Table 7. Band gap of some solids
Material	$E_g$ (eV)
cadmium silicon diphosphide (CdSiP2)	2.2
silicon(IV) selenide	2.4
Al4SiO8	7.7
Na2Ga2SiS6	3.93